Measured properties

Task: give the experimental result for K2FeF5(H2O) (monoclinic).
Answer: Néel temperature 0.8 K

Task: give the experimental result for NiI2 (R-3m, CdCl2 type).
Answer: Néel temperature 75 K

Task: give the experimental result for RbFeF4.
Answer: Néel temperature 133.4 K

Task: give the experimental result for YbMnO3.
Answer: Néel temperature 86 K